Laboratory data

## CoSb3 (2.4e+18 carriers per cm³, skutterudite, Ni-doped, n-type, 298 K)
Measured results
microindentation hardness: 390 kgf/mm²

## Mo (film, electrodeposited, fused phosphate-borate-chloride bath)
Measured results
microindentation hardness: 186 kgf/mm²